Laboratory data

Experiments find that GaAs (electron trap E1, activation energy, n-type, near polished surface, for As interstitial) has a defect level below the conduction band of 0.69 eV.

Experiments find that Si (for phosphorus-vacancy pair) has a defect level below the conduction band of 0.44 eV.

Experiments find that Si (electron trap, from Arrhenius plot, for Pt-H complex) has a defect level below the conduction band of 0.5 eV.

Experiment gives Si (acceptor, electron-irradiated n-type crucible-grown Si, for A center (oxygen-vacancy)) a defect level below the conduction band of 0.18 eV.

Experiments find that Si (double donor, substitutional, for Se) has a defect level below the conduction band of 0.29 eV.

Experiment gives Si (acceptor (uncertain), for CoHx complex) a defect level below the conduction band of 0.22 eV.

Experiment gives GaAs (deep donor, one of two further levels, for O) a defect level below the conduction band of 1.2 eV.

Experiments find that Si (acceptor, optical threshold for electron photoionisation, for Au, 80 K) has a defect level below the conduction band of 0.51 eV.

Experiments find that Si (double acceptor, doubly charged level, for Cd) has a defect level below the conduction band of 0.45 eV.

Experiments find that CdS (donor, on Cd site, for In) has a defect level below the conduction band of 0.03 eV.

Experiments find that GaP (isoelectronic electron trap, Zn on Ga site and O on P site, for Zn-O nearest-neighbour pair) has a defect level below the conduction band of 0.3 eV.

Experiments find that SiC (donor, approximate, for N) has a defect level below the conduction band of 0.07 eV.

Experiment gives Si (acceptor level, for Sn-vacancy pair) a defect level below the conduction band of 0.501 eV.

Experiment gives Si (double donor, D+ to D2+, for S) a defect level below the conduction band of 0.59 eV.

Experiment gives BN (P63/mmc, hexagonal, donor, O on N site, for O) a defect level below the conduction band of 0.56 eV.

Experiment gives GaP (isoelectronic trap, nearest-neighbour pair, for Zn-O pair) a defect level below the conduction band of 0.3 eV.

Experiment gives SiC (film, 4H, n-type epilayer, neutron-irradiated, Arrhenius activation energy, for Z1/Z2 defect) a defect level below the conduction band of 0.659 eV.

Experiment gives SiC (6H, E1/E2 (S) centre, for carbon vacancy) a defect level below the conduction band of 0.45 eV.

Experiments find that ZnSiP2 (I-42d, donor, for In) has a defect level below the conduction band of 0.0695 eV.

Experiment gives InP (electron trap, for Cr) a defect level below the conduction band of 0.4 eV.

Experiments find that SiC (P63mc, 6H, donor, for V) has a defect level below the conduction band of 1.35 eV.

Experiment gives Si (deep acceptor, for Au) a defect level below the conduction band of 0.54 eV.

Experiment gives InP (acceptor, Fe3+/Fe2+, for Fe) a defect level below the conduction band of 0.65 eV.

Experiments find that Ge (acceptor, substitutional, triply negative charge state, for Pt) has a defect level below the conduction band of 0.2 eV.